Si (amorphous, film, hydrogenated, solar-cell material) | lab-measured | optical gap 1.7 eV
GeTe2 (film, annealed at 60 °C, partly crystallised, Tauc plot) | lab-measured | optical gap 0.84 eV
CdS (film, hexagonal, direct, 200 nm thick on quartz, transmission, 298 K) | lab-measured | optical gap 2.44 eV
TiO2 (I41/amd, anatase, bulk material) | lab-measured | optical gap 3.2 eV